BaTaO2N (perovskite) | experimental | band gap 1.8 eV
InAs (F-43m, zincblende, 300 K) | experimental | band gap 0.33 eV
CuIn0.75Ga0.25Se2 (film, solar cell absorber, nominal Ga/(In+Ga), Cu-poor) | experimental | band gap 1.13 eV
CdTe (at approximately 700 C, Hall effect, 973 K) | experimental | band gap 1.13 eV